Values from experiment

Task: give the experimental result for Ni(OH)2 (Ni 2p3/2, for Ni).
Answer: core-level binding energy 856.3 eV

Task: give the experimental result for Ru (3p3/2, for Ru).
Answer: core-level binding energy 461 eV

Q: What core-level binding energy has been measured for MnO2 (2p3/2, for Mn)?
A: 642.3 eV.

Task: give the experimental result for WSe2 (film, 2H, 3d5/2, for Se).
Answer: core-level binding energy 54.5 eV

Task: give the experimental result for TiO2 (film, Ti 2p1/2, fitted component of mixed oxynitrided surface layer, for Ti).
Answer: core-level binding energy 464.16 eV

Task: give the experimental result for CsBr (4s1/2, for Br).
Answer: core-level binding energy 14.1 eV

Task: give the experimental result for W (5p1/2, for W).
Answer: core-level binding energy 45 eV

Q: What core-level binding energy has been measured for MoS2 (film, 2s, for S)?
A: 226.3 eV.

Q: What core-level binding energy has been measured for YBa2Cu3O6.5 (tetragonal, 5p1/2, relative to Fermi level, for Ba)?
A: 16.2 eV.

Task: give the experimental result for Ti (2p3/2, for Ti).
Answer: core-level binding energy 455 eV

Q: What core-level binding energy has been measured for K (3s, for K)?
A: 34.8 eV.

Q: What core-level binding energy has been measured for SiO2 (quartz, 1s, for O)?
A: 532.6 eV.

Task: give the experimental result for Cd (M3 (3p3/2), for Cd).
Answer: core-level binding energy 617 eV

Task: give the experimental result for CaCO3 (powder, 1s, for C).
Answer: core-level binding energy 289.7 eV

Q: What core-level binding energy has been measured for Al2O3 (Al 2p, for Al)?
A: 75.5 eV.

Q: What core-level binding energy has been measured for CeO2 (film, 1s, Ce-O component, as-deposited film on stainless steel, for O)?
A: 529.2 eV.

Q: What core-level binding energy has been measured for Ni (film, 2p3/2, brush-plated, for Ni)?
A: 851.83 eV.

Q: What core-level binding energy has been measured for Pd (3d5/2, bulk component, Zn/Pd sample, for Pd)?
A: 335.43 eV.

Q: What core-level binding energy has been measured for Ti (2p3/2, for Ti)?
A: 454.7 eV.

Q: What core-level binding energy has been measured for Os (O2, for Os)?
A: 58 eV.

Q: What core-level binding energy has been measured for TiO2 (film, Ti 2p3/2, as-deposited ion-assisted film, some suboxide present, for Ti)?
A: 458.7 eV.

Task: give the experimental result for Pd (3d5/2, for Pd).
Answer: core-level binding energy 335.3 eV

Q: What core-level binding energy has been measured for Dy (5s, for Dy)?
A: 49.9 eV.

Task: give the experimental result for Mg0.23Zn0.77O (P63mc, film, wurtzite, 2p, for Mg).
Answer: core-level binding energy 49.3 eV